Reported measurements

Ni (dilute solute, for W) by measurement -> diffusion prefactor D0 11 cm²/s
Y2O3 (polycrystal, in air, from oxidation, for O, 1273 to 1773 K) by measurement -> diffusion prefactor D0 7.2 cm²/s
GaAs (F-43m, zincblende, for Be) by measurement -> diffusion prefactor D0 7.3e-06 cm²/s
KCl (for Pb) by measurement -> diffusion prefactor D0 0.001 cm²/s